Reported measurements

In the laboratory, Bi2Te3 (R-3m, rhombohedral, approximate value, 300 K) shows an electron mobility of 0.12 m²/(V s).

According to lab measurements, C (Fd-3m, diamond, undoped, 300 K) has an electron mobility of 0.19 m²/(V s).

According to lab measurements, Ge (intrinsic, 293 K) has an electron mobility of 0.36 m²/(V s).

According to lab measurements, InSb (film, n-type epilayer on GaAs by magnetron sputter epitaxy, highest observed, 300 K) has an electron mobility of 1.5 m²/(V s).

In the laboratory, PbSe (Fm-3m, NaCl type, approximate value, 300 K) shows an electron mobility of 0.15 m²/(V s).

In the laboratory, SiC (4H, along c) shows an electron mobility of 0.1 m²/(V s).

According to lab measurements, InAs (F-43m, zincblende, carrier density below 1e15 cm-3, 300 K) has an electron mobility of 3 m²/(V s).

According to lab measurements, Ge (n-type, Sb-doped, net impurity 2.75e15 cm-3, Hall, 6.5 K) has an electron mobility of 1.8 m²/(V s).